Measured properties

compound	unit cell (experimental)
CuO (298 K)	a = 4.652 Å, b = 3.41 Å, c = 5.108 Å
K4(UO2)(CO3)2(O2)(H2O)	a = 6.967 Å, b = 9.216 Å, c = 18.052 Å
ZrSiO4 (I41/amd, zircon)	c = 5.982 Å
Al2Si2O5(OH)4 (nacrite, almost orthorhombic cell of 6 unit layers)	a = 5.15 Å
TiP (P63/mmc, TiP type)	a = 3.487 Å, c = 11.65 Å
Mn2Gd (Fd-3m, C15)	a = 7.724 Å
Yb2RuH6 (powder, Ca2RuH6 type)	a = 7.248 Å
Mn2SiS4 (orthorhombic)	c = 5.928 Å